{"formula": "Cr4(OH)6(NH3)12(S2O6)3(H2O)4 (P21/n setting)", "source": "measured", "unit cell": "a = 18.53 Å, b = 9.74 Å, c = 20.07 Å"}
{"formula": "NdMn2Si2 (I4/mmm, powder, ThCr2Si2 type, 293 K)", "source": "measured", "unit cell": "c = 10.52 Å"}
{"formula": "LaAl2 (Fd-3m, Cu2Mg type)", "source": "measured", "unit cell": "a = 8.15 Å"}
{"formula": "Na3MgCl(CO3)2 (northupite)", "source": "measured", "unit cell": "a = 14.08 Å"}
{"formula": "U (β, phase stable 668-776 C)", "source": "measured", "unit cell": "a = 10.76 Å, c = 5.65 Å"}
{"formula": "Na2SO4 (thenardite)", "source": "measured", "unit cell": "a = 9.83 Å, b = 12.3 Å, c = 5.87 Å"}
{"formula": "Mg0.8Cd0.2Fe1.98Sm0.02O4 (Fd-3m, ceramic, spinel, sintered with 2.5 wt% Bi2O3 aid)", "source": "measured", "unit cell": "a = 8.47 Å"}
{"formula": "Ba7.96Ga15.90Sn30.10 (I-43m, type-VIII clathrate, 300 K)", "source": "measured", "unit cell": "a = 11.6 Å"}
{"formula": "NaVSe2 (monoclinic, distorted type II, below 50 K transition)", "source": "measured", "unit cell": "a = 6.49 Å, b = 3.69 Å, c = 8.1 Å"}
{"formula": "CaAl2Si2O8 (monoclinic (pseudo-hexagonal))", "source": "measured", "unit cell": "a = 10.24 Å, b = 17.74 Å, c = 14.99 Å"}
{"formula": "K0.9Mo6O17 (P-3)", "source": "measured", "unit cell": "a = 5.54 Å, b = 5.54 Å, c = 13.66 Å"}
{"formula": "Ba3(B3O6)2 (R3c, β)", "source": "measured", "unit cell": "c = 12.74 Å"}
{"formula": "Ba2SnSi2O7S (tetragonal)", "source": "measured", "unit cell": "a = 8.59 Å"}
{"formula": "HfC (fcc, 298 K)", "source": "measured", "unit cell": "a = 4.64 Å"}
{"formula": "CoO (monoclinic)", "source": "measured", "unit cell": "a = 5.18 Å, b = 3.02 Å, c = 3.02 Å"}
{"formula": "Ca2Al(PO4)2(OH) (bearthite)", "source": "measured", "unit cell": "a = 7.23 Å, b = 5.73 Å, c = 8.26 Å"}